Reported measurements

In the laboratory, CuSO4 (chalcocyanite) shows a unit cell of a = 6.69 Å, b = 8.39 Å, c = 4.82 Å. In the laboratory, AmF3 (D0_6) shows a unit cell of a = 4.07 Å, c = 7.23 Å. According to lab measurements, Rb2Cu(SO4)2(H2O)6 (Tutton's salt, 77 K) has a unit cell of a = 9.28 Å, b = 12.15 Å, c = 6.23 Å. In the laboratory, AgPb4Sb4S10 (zoubekite, orthorhombic) shows a unit cell of a = 18.698 Å, b = 6.492 Å, c = 4.577 Å. In the laboratory, ZrO2 (powder, monoclinic) shows a unit cell of a = 5.15 Å, b = 5.208 Å, c = 5.317 Å. According to lab measurements, Dy2S3 (I-43d, γ, Th3P4-defect structure) has a unit cell of a = 8.285 Å. According to lab measurements, Pb2Cl2CO3 (P4/mbm, phosgenite) has a unit cell of a = 8.155 Å, c = 8.874 Å. In the laboratory, GaSe (hexagonal) shows a unit cell of a = 3.759 Å. According to lab measurements, CeCd (Pm-3m, B2 (CsCl type)) has a unit cell of a = 3.86 Å. According to lab measurements, ZnSe (300 K) has a unit cell of a = 5.668 Å. In the laboratory, TlHg(NO2)3 (cubic perovskite) shows a unit cell of a = 5.385 Å. According to lab measurements, TiC (face-centred cubic) has a unit cell of a = 4.329 Å. According to lab measurements, WC0.82 (Fm-3m, β, B1 (rock-salt), quenched) has a unit cell of a = 4.215 Å. In the laboratory, CrB (CrB type (Bf)) shows a unit cell of a = 2.97 Å, b = 7.865 Å, c = 2.936 Å. According to lab measurements, TaS2 (R-3m, γ, C19 type) has a unit cell of a = 3.32 Å. In the laboratory, MoC0.64 (η-MoC1-x, hexagonal) shows a unit cell of a = 3.01 Å, c = 14.62 Å. In the laboratory, Al4(OH)8Si4O10 (kaolinite) shows a unit cell of a = 5.14 Å, b = 8.93 Å, c = 7.37 Å. In the laboratory, MnO (Fm-3m, rock salt) shows a unit cell of a = 4.442 Å. According to lab measurements, K2HgFe(NO2)6 has a unit cell of a = 10.24 Å. According to lab measurements, PuB4 (tetragonal) has a unit cell of a = 7.1 Å, c = 4.014 Å. In the laboratory, CaCO3(H2O)6 (ikaite) shows a unit cell of a = 8.792 Å, b = 8.31 Å, c = 11.021 Å. According to lab measurements, YbHg3 (P63/mmc, Ni3Sn type) has a unit cell of a = 6.596 Å, c = 5.021 Å. According to lab measurements, InN (P63mc, wurtzite) has a unit cell of a = 3.54 Å, c = 5.7 Å. According to lab measurements, Al4C3 (9R) has a unit cell of a = 3.33 Å, c = 24.89 Å.